[experimental] GdMn2 (Fd-3m, MgCu2 type): saturation moment per atom = 0.333 μB
[experimental] CoS2 (Pa-3, pyrite, per Co atom): saturation moment per atom = 0.84 μB
[experimental] TbCo3B2: saturation moment per atom = 1.15 μB
[experimental] Rh2MnGe (Fm-3m, L2_1 Heusler): saturation moment per atom = 1.16 μB
[experimental] Gd (observed saturation moment): saturation moment per atom = 7.63 μB
[experimental] PtMnSb (F-43m, C1b): saturation moment per atom = 1.38 μB
[experimental] La0.60Ba0.40Fe0.08Mn0.92O3 (perovskite, maximum field 2 T, 10 K): saturation moment per atom = 0.594 μB
[experimental] Co2MnSn (ground state): saturation moment per atom = 1.34 μB